Experimental results

When I2 (specific gravity 60/60 F, 289 K) is measured, the density is 4.93 g/cm³.
Researchers measured Al2O3 (fibers, 298 K) and found that its density is 3.97 g/cm³.
When Fe2P is measured, the density is 6.9 g/cm³.
When SiO2 (stishovite, 298 K) is measured, the density is 4.29 g/cm³.
When KNbO2F (Pm-3m, cubic perovskite) is measured, the density is 4.72 g/cm³.
Researchers measured Ca2ZnSi2O7 (P-421m, hardystonite, calculated from X-ray cell) and found that its density is 3.42 g/cm³.
When ZnAl2O4 (Fd-3m, gahnite, specific gravity of mineral) is measured, the density is 4.55 g/cm³.
Researchers measured Mg (specific gravity, water at 0 C = 1) and found that its density is 1.75 g/cm³.